Experimental results

Q: What density has been measured for Ca2B5SiO9(OH)5 (P21/c, howlite, calculated from X-ray cell)?
A: 2.6 g/cm³.

Task: give the experimental result for V (given as specific gravity).
Answer: density 6 g/cm³

Q: What density has been measured for ZnO (P63mc, wurtzite)?
A: 5.6 g/cm³.

Task: give the experimental result for Pb9Sb22S42 (zinkenite, given as specific gravity).
Answer: density 5.4 g/cm³

Q: What density has been measured for Na2Al22O34 (beta-alumina, 298 K)?
A: 3.2 g/cm³.

Task: give the experimental result for Ti3O5 (monoclinic).
Answer: density 4.2 g/cm³

Q: What density has been measured for K2Cu(SO4)Cl2 (chlorothionite)?
A: 2.7 g/cm³.

Q: What density has been measured for HfC (NaCl type)?
A: 13 g/cm³.